Reported measurements

| compound | unit cell, experimental |
|---|---|
| LiInSe2 (orthorhombic wurtzite-type, dark red crystal, annealed in In2Se3 vapor) | a = 7.193 Å, b = 8.416 Å, c = 6.797 Å |
| Ca2Sm8(SiO4)6O2 (P63/m, apatite) | a = 9.44 Å, c = 6.93 Å |
| KCeF4 (Fm-3m, α, cubic fluorite type, unannealed, metal atoms statistically distributed) | a = 5.906 Å |
| Al5.65Si0.35O9.18 (mullite, sample annealed at 1000 C, orthorhombic) | a = 7.76 Å, b = 7.595 Å, c = 2.919 Å |
| Pd67Sn11Te22 (tetragonal) | a = 4.006 Å, c = 20.812 Å |
| AgTmTe2 (trigonal, CuScS2 type) | a = 4.288 Å, c = 6.99 Å |
| Fe9S11 (smythite) | a = 3.465 Å, c = 34.34 Å |
| Li(N2H5)BeF4 | a = 8.896 Å, b = 9.82 Å, c = 5.142 Å |
| Mg2Eu (P63/mmc, MgZn2 type) | a = 6.379 Å, c = 10.308 Å |
| Na2Si2O5 (natrosilite (β), synthetic) | a = 12.329 Å, b = 4.848 Å, c = 8.133 Å |
| Na3Li3In2F12 (Ia-3d, garnet) | a = 12.693 Å |
| Bi2Fe4O9 (powder, secondary phase, calcined at 840 C) | a = 7.956 Å, b = 8.441 Å, c = 5.996 Å |
| LiCo(H2O)2(BP2O8)(H2O) (hexagonal) | a = 9.434 Å, c = 15.728 Å |
| Y (Im-3m, β, bcc, high-temperature phase) | a = 4.11 Å |
| LiIn (Fd-3m, NaTl type, 300 K) | a = 6.793 Å |
| Nd2O3 (Ia-3, cubic C-type (bixbyite)) | a = 11.08 Å |